{"formula": "NdOs4As12", "source": "experimental", "magnetic order": "ferromagnetic"}
{"formula": "BiFeO3 (bulk, spin cycloid)", "source": "experimental", "magnetic order": "antiferromagnetic"}
{"formula": "NaCoF3 (perovskite, G-type, canted, weak ferromagnetism)", "source": "experimental", "magnetic order": "antiferromagnetic"}
{"formula": "GdBa2Cu3O7 (Gd moments, slightly oxygen deficient)", "source": "experimental", "magnetic order": "antiferromagnetic"}
{"formula": "LiMnAs (P4/nmm, powder)", "source": "experimental", "magnetic order": "antiferromagnetic"}
{"formula": "Ni3B2O6 (Pnnm, orthorhombic)", "source": "experimental", "magnetic order": "antiferromagnetic"}
{"formula": "Fe2VSe4 (C2/m)", "source": "experimental", "magnetic order": "ferrimagnetic"}
{"formula": "La0.5Ca0.45K0.05MnO3 (powder)", "source": "experimental", "magnetic order": "ferromagnetic"}
{"formula": "Co (close-packed cubic)", "source": "experimental", "magnetic order": "ferromagnetic"}
{"formula": "GdCu2In (Fm-3m, L2_1 Heusler)", "source": "experimental", "magnetic order": "antiferromagnetic"}
{"formula": "La0.7Sr0.2Ag0.1MnO3 (powder, rhombohedral perovskite)", "source": "experimental", "magnetic order": "ferromagnetic"}
{"formula": "NaFeP2O7 (monoclinic)", "source": "experimental", "magnetic order": "antiferromagnetic"}
{"formula": "La2CuO4 (Cu spins, insulating, slightly oxygen-deficient)", "source": "experimental", "magnetic order": "antiferromagnetic"}
{"formula": "TbNiC2 (Amm2, CeNiC2 type)", "source": "experimental", "magnetic order": "antiferromagnetic"}
{"formula": "GdMnO3 (canted, weakly ferromagnetic)", "source": "experimental", "magnetic order": "antiferromagnetic"}
{"formula": "MnBi2Te4 (2D thin layers)", "source": "experimental", "magnetic order": "antiferromagnetic"}
{"formula": "Bi0.7Pb0.3Fe0.45Cr0.25Ti0.3O3 (rhombohedral perovskite)", "source": "experimental", "magnetic order": "ferrimagnetic"}
{"formula": "SrMn0.5Sb0.5O3 (tetragonal distorted perovskite)", "source": "experimental", "magnetic order": "antiferromagnetic"}
{"formula": "(Tb0.19Y0.81)3Fe5O12", "source": "experimental", "magnetic order": "ferrimagnetic"}
{"formula": "CrI3 (thin bulk flake)", "source": "experimental", "magnetic order": "ferromagnetic"}
{"formula": "MnSiO3 (rhodonite)", "source": "experimental", "magnetic order": "antiferromagnetic"}
{"formula": "CeIn3 (Pm-3m, AuCu3 type)", "source": "experimental", "magnetic order": "antiferromagnetic"}
{"formula": "Ni52Mn25Ga23 (martensite, 333 K)", "source": "experimental", "magnetic order": "ferromagnetic"}
{"formula": "NpAl2 (cubic)", "source": "experimental", "magnetic order": "ferromagnetic"}